Laboratory data

In the laboratory, MgO (NaCl type) shows a unit cell of a = 4.203 Å.
In the laboratory, Sr4Fe6O13 (ceramic, orthorhombic, air-sintered, >98% phase pure, 298 K) shows a unit cell of a = 11.126 Å, b = 18.978 Å, c = 5.586 Å.
According to lab measurements, CeO1.785 (rhombohedral, fluorite-related, equivalent hexagonal subcell of fluorite-related structure, 298 K) has a unit cell of a = 3.91 Å, c = 9.502 Å.
In the laboratory, CsVO3 (orthorhombic) shows a unit cell of c = 5.799 Å.
In the laboratory, CoAsS (cobaltite) shows a unit cell of a = 5.576 Å.
In the laboratory, CaCO3 (R-3m, calcite, orientationally disordered, hexagonal axes, c as for the ordered R-3c cell, 1260 K) shows a unit cell of c = 17.823 Å.
According to lab measurements, AgCd (bcc-type, more or less ordered) has a unit cell of a = 3.32 Å.
In the laboratory, In3Te3I (Al3Te3I type) shows a unit cell of a = 11.641 Å, b = 4.302 Å, c = 19.974 Å.